According to lab measurements, Ni (293 K) has a resistivity of 7.47 μΩ cm.

According to lab measurements, Eu0.2Au0.8 (amorphous, 297 K) has a resistivity of 213 μΩ cm.

According to lab measurements, Cu0.90Ni0.10 (293 K) has a resistivity of 14.1 μΩ cm.

In the laboratory, Al (473 K) shows a resistivity of 4.78 μΩ cm.

According to lab measurements, Ti2S (293 K) has a resistivity of 300 μΩ cm.

According to lab measurements, TiSi2 (film, approximate, codeposited or sputtered from sintered target, annealed) has a resistivity of 25 μΩ cm.

In the laboratory, Fe6Co94 shows a resistivity of 16 μΩ cm.

In the laboratory, Mo2C (hexagonal) shows a resistivity of 97 μΩ cm.

In the laboratory, Li0.9916Mg0.0084 (295 K) shows a resistivity of 10.68 μΩ cm.

According to lab measurements, YB4 (ceramic, sintered) has a resistivity of 35.3 μΩ cm.

According to lab measurements, W2C (hexagonal (L'3)) has a resistivity of 80 μΩ cm.

In the laboratory, Li0.28Cd0.72 (printed value is electrical conductivity, 423 K) shows a resistivity of 15.3 μΩ cm.

In the laboratory, GdSi2 (orthorhombic, distorted ThSi2 type) shows a resistivity of 263 μΩ cm.

In the laboratory, Ag (conductivity, high purity, approximate, 300 K) shows a resistivity of 1.47 μΩ cm.

In the laboratory, Cu (298 K) shows a resistivity of 1.64 μΩ cm.

According to lab measurements, TaAl has a resistivity of 27 μΩ cm.

In the laboratory, Zn (273 K) shows a resistivity of 5.38 μΩ cm.

According to lab measurements, Cu0.9946Sn0.0054 (film, 1 wt% Sn, 293 K) has a resistivity of 2.9 μΩ cm.

According to lab measurements, Cu0.925Au0.075 (80 wt% Cu, 300 K) has a resistivity of 5.32 μΩ cm.

According to lab measurements, Al has a resistivity of 2.85 μΩ cm.

In the laboratory, Sn (β, pure metallurgical tin, 273 K) shows a resistivity of 11 μΩ cm.

In the laboratory, TiC (approximate value, 298 K) shows a resistivity of 110 μΩ cm.

In the laboratory, Mo (1800 K) shows a resistivity of 47 μΩ cm.

In the laboratory, Hf (400 K) shows a resistivity of 48.1 μΩ cm.

According to lab measurements, Au3Cu (Fm-3m, disordered fcc (A1), phonon part only, residual resistivity subtracted, 298 K) has a resistivity of 2.3 μΩ cm.

According to lab measurements, Cu (Fm-3m, fcc, 298 K) has a resistivity of 1.677 μΩ cm.

In the laboratory, Ir (residual resistivity subtracted, 140 K) shows a resistivity of 1.96 μΩ cm.

According to lab measurements, LaSe (Fm-3m, NaCl type) has a resistivity of 50 μΩ cm.

According to lab measurements, Pr (ideal, residual resistivity subtracted, 295 K) has a resistivity of 67 μΩ cm.

According to lab measurements, Sm (293 K) has a resistivity of 99 μΩ cm.

According to lab measurements, Tl (77 K) has a resistivity of 3.7 μΩ cm.

According to lab measurements, Mo (cubic, purest metal, from measured resistivity-temperature coefficient product, 273 K) has a resistivity of 5 μΩ cm.